Reported measurements

When BaF2 (Fm-3m, fluorite, from Hill average velocities, elastic, 298 K) is measured, the Debye temperature is 280.8 K. When Bi2Te3 (low-temperature limit, near 0 K, calorimetric) is measured, the Debye temperature is 155 K. When Ga (low-temperature limit, T to 0 K, calorimetric) is measured, the Debye temperature is 317 K. Researchers measured NaCl (from measurements near half the Debye temperature) and found that its Debye temperature is 297 K. Researchers measured Pb (room temperature fit, calorimetric, 298 K) and found that its Debye temperature is 88 K. When TiO2 (P42/mnm, rutile) is measured, the Debye temperature is 758 K. When Tm (elastic, 298 K) is measured, the Debye temperature is 191 K. When Fe (0 K) is measured, the Debye temperature is 473 K.